Measured properties

RbH (Fm-3m, NaCl type, to CsCl type) | experimental | transition pressure 2.7 GPa
Am (P63/mmc, hP4-La, to cF4-Cu type, 298 K) | experimental | transition pressure 6.1 GPa
P (orthorhombic, to As-type rhombohedral structure, approximate, 613 K) | experimental | transition pressure 4 GPa
P (Pm-3m, simple cubic (P-III), to P-IV) | experimental | transition pressure 107 GPa
BaTe (to metallic state) | experimental | transition pressure 20 GPa
CdS (P63mc, wurtzite, to rock-salt B1 structure) | experimental | transition pressure 2.7 GPa
BiFeO3 (C2/m, monoclinic C2/m, to orthorhombic Pnma) | experimental | transition pressure 10 GPa
CdSe (P63mc, wurtzite, to NaCl structure) | experimental | transition pressure 2.7 GPa
Bi (I, to phase II) | experimental | transition pressure 2.5 GPa
BaSe (Fm-3m, NaCl type, to CsCl type) | experimental | transition pressure 6 GPa
Te (approximate, calibration point) | experimental | transition pressure 4 GPa
FeS (P-62c, troilite, to MnP-type structure, 298 K) | experimental | transition pressure 3.4 GPa
TlS (I4/mcm, polycrystal, TlSe type, to alpha-NaFeO2 type (TlS II)) | experimental | transition pressure 5 GPa
As (to As-III, 300 K) | experimental | transition pressure 46 GPa
CaF2 (Fm-3m, fluorite) | experimental | transition pressure 9.2 GPa
Cd0.64Mn0.36GeAs2 (I-42d, chalcopyrite, rising pressure, to unidentified high-pressure phase, p-type, 298 K) | experimental | transition pressure 4.8 GPa
SiO2 (α-quartz, to quartz II, on slow compression) | experimental | transition pressure 21 GPa
Li (to cI16 (printed c16), 300 K) | experimental | transition pressure 48 GPa
Fe (Im-3m, α, to epsilon phase, 298 K) | experimental | transition pressure 13 GPa
Ce (Fm-3m, fcc, to mS4 structure) | experimental | transition pressure 5.1 GPa
ZrSiO4 (I41/amd, zircon, to scheelite structure) | experimental | transition pressure 10 GPa
YH3 (intermediate, to fcc, on compression, in H2, 298 K) | experimental | transition pressure 25 GPa
ThS (Fm-3m, NaCl type, to CsCl type (coordination 6 to 8)) | experimental | transition pressure 20 GPa
Ho (hP4, to c (cubic close-packed)) | experimental | transition pressure 54 GPa
Fe2O3 (high-spin to low-spin transition) | experimental | transition pressure 60 GPa
Ti (polycrystal, γ, to orthorhombic delta phase; nano-grained (~100 nm), no pressure medium, 298 K) | experimental | transition pressure 140 GPa
SiO2 (quartz, to amorphous phase, onset of amorphization, 298 K) | experimental | transition pressure 15 GPa
Ni2SiO4 (olivine, to spinel (gamma) structure, approximate value, 1273 K) | experimental | transition pressure 3 GPa
TiO2 (P42/mnm, rutile, to high-pressure phase, under shock loading, single shot, along [100]) | experimental | transition pressure 13.4 GPa
VI2 (P-3m1, CdI2 type, insulator to metal (Mott) transition, electronic, 300 K) | experimental | transition pressure 44 GPa
Zn0.76Be0.24Se (F-43m, zinc blende, to rock salt (metallic), onset, increasing pressure, 298 K) | experimental | transition pressure 23.8 GPa
Fe (α, to epsilon-Fe, shock compression) | experimental | transition pressure 13 GPa